Laboratory data

Experiments find that CaO (Fm-3m, B1, from high-pressure experiments) has a bulk modulus of 112 GPa. Experiments find that CoO (Fm-3m, NaCl type) has a bulk modulus of 185 GPa. Experiment gives CdTe (F-43m, zincblende) a bulk modulus of 42 GPa. Experiment gives MoSi2 (I4/mmm, tetragonal, about 95% dense, 5.966 g/cc, 298 K) a bulk modulus of 189 GPa. Experiment gives CoSb3 (Im-3, skutterudite, 99% dense, 298 K) a bulk modulus of 90 GPa. Experiments find that Pt (300 K) has a bulk modulus of 276 GPa. Experiments find that NiTe has a bulk modulus of 103 GPa. Experiment gives Ar (solid, 0 K) a bulk modulus of 2.7 GPa. Experiments find that Al (approximate) has a bulk modulus of 75 GPa. Experiments find that KI (Fm-3m, rock salt, isothermal, 298 K) has a bulk modulus of 11 GPa. Experiments find that MnO (manganosite, adiabatic, 298 K) has a bulk modulus of 152 GPa. Experiment gives Fe3C (cementite, paramagnetic state, from equation-of-state fit) a bulk modulus of 194 GPa.